As measured, Pd2SnCu (Pmmm, at 640 nm, cabriite, R2, polarised, natural mineral) is found to have a reflectance of 63 %.
AuSb2 (Pa-3, at 400 nm, aurostibite) was studied experimentally, and its reflectance equals 65.8 %.
As measured, InAs (at 206.6 nm, calculated from measured dielectric constants) is found to have a reflectance of 44.8 %.
As measured, Ag3AuTe2 (at 540 nm, petzite) is found to have a reflectance of 37.1 %.
As measured, Pd (film, at 200 nm, evaporated on glass, 293 K) is found to have a reflectance of 25 %.
W (at 2500 nm, polished, near-normal incidence (10 deg), in vacuum, 1380 K) was studied experimentally, and its reflectance equals 86.6 %.
PbCl2 (at 83000 nm, residual-ray band) was studied experimentally, and its reflectance equals 61.8 %.
Ni3S2 (R32, at 700 nm, heazlewoodite, polished section, natural mineral) was studied experimentally, and its reflectance equals 60.8 %.
Rb (at 589.3 nm) was studied experimentally, and its reflectance equals 80.8 %.
As measured, Fe2O3 (R-3c, at 546 nm, hematite, in the basal plane) is found to have a reflectance of 31 %.
Rh (film, at 10000 nm, electroplated, approximate wavelength) was studied experimentally, and its reflectance equals 95 %.
As measured, Bi (at 9000 nm, cast) is found to have a reflectance of 81.4 %.